Reported measurements

ZrSiO4 (zircon, for Pb) | experimental | diffusion prefactor D0 776 cm²/s